| compound | unit cell, experimental |
|---|---|
| Mn3Si (Fm-3m, DO3) | a = 5.722 Å |
| Dy6Ge2.5S14 (hexagonal) | a = 9.73 Å, c = 5.82 Å |
| Al0.33Ga0.67N (film, tensile strained epilayer, 18% relaxed, Si-doped, MOCVD) | a = 3.197 Å, c = 5.111 Å |
| CaLa2S4 (I-43d) | a = 8.685 Å |
| La (hexagonal) | a = 3.774 Å, c = 12.17 Å |
| Eu (Im-3m, bcc) | a = 4.61 Å |
| ErBa2Cu3O6.99 (powder, orthorhombic) | a = 3.812 Å, b = 3.876 Å, c = 11.658 Å |
| PI3 (P63, hexagonal) | a = 7.11 Å, c = 7.273 Å |